Experimental results

- Mo (polycrystal, mean desorption energy, neutrals and ions averaged, for Br): heat of adsorption (experimental) 3.7 eV
- C (graphite, differential heat extrapolated to zero coverage, graphitized carbon black, for CFCl3, 238.2 K): heat of adsorption (experimental) 0.3226 eV
- W ((112) face, low coverage, for Na): heat of adsorption (experimental) 3.09 eV
- Ge (approximate, chemisorbed oxygen, for O2): heat of adsorption (experimental) 5.3 eV
- Ni ((100) face, binding energy relative to free H atom, for H): heat of adsorption (experimental) 2.74 eV
- Pt (desorption energy, sub-monolayer, for N2O): heat of adsorption (experimental) 0.24 eV
- Mo (polycrystal, mean desorption energy, neutrals and ions averaged, for I): heat of adsorption (experimental) 3.15 eV
- Pt (van der Waals adsorption, for Ar, 77 to 193 K): heat of adsorption (experimental) 0.22 eV
- W (desorption activation energy, for Cs): heat of adsorption (experimental) 2.8 eV
- W (desorption energy of adatom, for Cs): heat of adsorption (experimental) 2.8 eV
- Ag ((111) face, ground-state interaction energy, coverage to zero, for Xe): heat of adsorption (experimental) 0.23 eV
- W ((112) face, single adatom binding energy, derived from desorption field relative to W adatom, for W): heat of adsorption (experimental) 6.9 eV
- W ((100) face, binding energy per N atom, relative to free atom, for N): heat of adsorption (experimental) 6.7 eV
- W ((111) face, initial adsorption energy, for K): heat of adsorption (experimental) 2.5 eV
- W ((111) face, single adatom binding energy, derived from desorption field relative to W adatom, for Ir): heat of adsorption (experimental) 4.3 eV
- W ((110) face, initial adsorption energy, for Na): heat of adsorption (experimental) 2.51 eV
- Pd (film, approximate, external surface of Pd gate in MOS structure, for H2): heat of adsorption (experimental) 1 eV
- W ((100) face, single adatom binding energy, derived from desorption field relative to W adatom, for Re): heat of adsorption (experimental) 9.3 eV
- W ((411) face, binding energy of single W adatom, for W, 20 K): heat of adsorption (experimental) 6.2 eV
- Pd (for H2): heat of adsorption (experimental) 0.9 eV
- Pt (for Ar): heat of adsorption (experimental) 0.1388 eV
- W (desorption energy, for Cs): heat of adsorption (experimental) 2.8 eV
- Ta (zero coverage, for CO2): heat of adsorption (experimental) 7.3 eV
- Cr (for C2H4): heat of adsorption (experimental) 4.37 eV